Reported measurements

URu2Si2 (approximate) | measured | superconducting temperature 1 K
La1.7Eu0.1Sr0.2CuO4 (onset, nominal oxygen content) | measured | superconducting temperature 33 K